Measured properties

Task: give the experimental result for BaTiO3 (approximate).
Answer: breakdown field 0.075 MV/cm

Task: give the experimental result for C (Fd-3m, diamond, ac, type II).
Answer: breakdown field 10 MV/cm

Task: give the experimental result for GaN (film, avalanche, pn junction, reduced net doping NaNd/(Na+Nd) 3.2e17 cm-3, along c).
Answer: breakdown field 3.83 MV/cm

Q: What breakdown field has been measured for KH2PO4 (at 1060 nm, optical breakdown, 30 ps Nd:YAG laser pulses)?
A: 22.28 MV/cm.

Q: What breakdown field has been measured for Ta2O5 (film, anodized or sputtered)?
A: 6 MV/cm.

Task: give the experimental result for SiO (film, evaporated).
Answer: breakdown field 2 MV/cm

Q: What breakdown field has been measured for SiC (6H, in the basal plane, 298 K)?
A: 1.7 MV/cm.

Q: What breakdown field has been measured for SiO2 (amorphous, film, mean, rapid thermal oxide 1150 C 20 s, argon annealed 1200 C 60 s)?
A: 12.3 MV/cm.

Q: What breakdown field has been measured for ZnS (approximate value)?
A: 1.2 MV/cm.

Q: What breakdown field has been measured for Al2O3 (ceramic, hR10, >99% purity)?
A: 0.35 MV/cm.

Task: give the experimental result for Si3N4 (amorphous, film, laser CVD film, best electrical properties).
Answer: breakdown field 8.8 MV/cm

Q: What breakdown field has been measured for Ge?
A: 0.125 MV/cm.

Q: What breakdown field has been measured for RbI (optical-frequency field of CO2 laser, not d.c.)?
A: 0.63 MV/cm.

Q: What breakdown field has been measured for LiF (rms optical field, 30 ps laser pulses, bulk)?
A: 12.24 MV/cm.

Q: What breakdown field has been measured for Al2O3 (film, sputtered)?
A: 8 MV/cm.

Task: give the experimental result for RbI (static (DC) field).
Answer: breakdown field 0.49 MV/cm

Q: What breakdown field has been measured for Ga2O3 (C2/m, β)?
A: 5.7 MV/cm.

Task: give the experimental result for Al2O3 (ceramic, corundum, AC, 99.5% alumina substrate).
Answer: breakdown field 0.087 MV/cm

Task: give the experimental result for PbNb2O6 (film).
Answer: breakdown field 1.5 MV/cm

Task: give the experimental result for Sc2O3 (film, at 5 mA/cm2, grown at low temperature on n-GaN, amorphous or polycrystalline).
Answer: breakdown field 1.5 MV/cm

Task: give the experimental result for AlN (P63mc, wurtzite).
Answer: breakdown field 5 MV/cm

Q: What breakdown field has been measured for SiC (4H, along c, 298 K)?
A: 2.8 MV/cm.

Task: give the experimental result for Ga2O3 (film, trace Zn-doped, ALD, annealed at 600 C, average).
Answer: breakdown field 10.31 MV/cm

Task: give the experimental result for MgAl2O4 (Fd-3m, ceramic, spinel).
Answer: breakdown field 0.119 MV/cm

Task: give the experimental result for Si.
Answer: breakdown field 0.4 MV/cm

Task: give the experimental result for SiO2 (amorphous, film, LPCVD from TEOS at 700 C).
Answer: breakdown field 10 MV/cm

Q: What breakdown field has been measured for SiO2 (amorphous, film, anodic oxide, 2300 A thick)?
A: 5.2 MV/cm.

Task: give the experimental result for SiC (p-n diode).
Answer: breakdown field 2.4 MV/cm

Task: give the experimental result for BeO (298 K).
Answer: breakdown field 0.13 MV/cm

Task: give the experimental result for Ta2O5 (amorphous, film, anodized, 1 um thick).
Answer: breakdown field 6 MV/cm

Task: give the experimental result for HfO2 (film).
Answer: breakdown field 4.7 MV/cm

Task: give the experimental result for AlN (ceramic, commercial sintered grade).
Answer: breakdown field 0.14 MV/cm